Values from experiment

formula	quadrupole splitting (lab-measured) [mm/s]
Mn4Be3(SiO4)3S (helvine, Fe2+ substituting in fourfold site, for Fe, 298 K)	0.11
Ti0.85Fe0.15O2 (P42/mnm, polycrystal, rutile, Fe2+ doublet, for Fe, 300 K)	2.2
YbIr2 (for Ir)	3.56
FeZrO(SO4)2(H2O)8 (for Fe, 300 K)	3.08